Reported measurements

compound, source, thermal conductivity [W/(m K)]
"Mo (commercial purity, 298 K)", experimental, 142
Al (273 K), experimental, 227.95
"Au (fcc, 300 K)", experimental, 320
"Nb (Im-3m, bcc, 99.95% pure, 473 K)", experimental, 56.5
"LiSrGaF6 (colquiriite, Cr3+ doped laser material, along a, 298 K)", experimental, 3.4
"MgAl2O4 (Fd-3m, spinel, 366.5 K)", experimental, 10.7
"Bi2Te3 (film, undoped, electrodeposited, polycrystalline)", experimental, 1.3
"Ag0.005Sn0.995S (polycrystal, lattice part, 873 K)", experimental, 0.4
Al2TiO5 (ceramic), experimental, 1.4
"Bi2Te3 (polycrystal, total, bulk with microsized grains, approximate, 298 K)", experimental, 1.5
Ni0.76Al0.24 (500 K), experimental, 26.35
Sn (373 K), experimental, 63.2
BeO (600 K), experimental, 111
ZrO2 (crucible material), experimental, 1.97
"Lu3Al5O12 (Ia-3d, garnet)", experimental, 8.3
"PbTe0.797Se0.2I0.003 (Fm-3m, rock salt, lattice part, n-type, approximate, 298 K)", experimental, 2.1
"Si (film, polycrystalline, LPCVD 525 C recrystallized, 1 um thick, undoped, 300 K)", experimental, 22
"MgO (ceramic, brick, density 3.50 g/cm3, not fully dense, 473 K)", experimental, 25.586
CaF2 (298 K), experimental, 9.5
"Bi2Te2.7Se0.3 (film, n-type, nanocrystalline, 27 nm grains, annealed 150 C, 300 K)", experimental, 0.68
InAs (300 K), experimental, 29
"Ni (99.99% purity, 373 K)", experimental, 83.1
"SnSe (polycrystal, total, 300 K)", experimental, 1
"LiMgPO4 (ceramic, sintered tape)", experimental, 7.1